Reported measurements

Task: give the experimental result for WCl5.
Answer: melting point 515.15 K

Q: What melting point has been measured for Mo (Im-3m, bcc)?
A: 2894 K.

Task: give the experimental result for P4S3 (B).
Answer: melting point 446 K

Q: What melting point has been measured for CdCl2?
A: 842.1 K.

Task: give the experimental result for AlBr3 (monoclinic).
Answer: melting point 371 K

Task: give the experimental result for Nb.
Answer: melting point 2760 K

Task: give the experimental result for Te (hcp).
Answer: melting point 722.6 K

Q: What melting point has been measured for MgCl2(H2O)6?
A: 389 K.

Task: give the experimental result for SeO2.
Answer: melting point 613.15 K

Q: What melting point has been measured for KCN (cubic)?
A: 895 K.

Q: What melting point has been measured for Nd3Te4 (cubic, column does not distinguish melting from decomposition)?
A: 1955 K.

Q: What melting point has been measured for Cu2SnS3?
A: 1110 K.

Q: What melting point has been measured for SiO2 (quartz)?
A: 1780 K.

Task: give the experimental result for ReO3F.
Answer: melting point 420.15 K

Q: What melting point has been measured for Au (approximate)?
A: 1336 K.

Task: give the experimental result for MgTl2(PO3)4 (incongruent).
Answer: melting point 763 K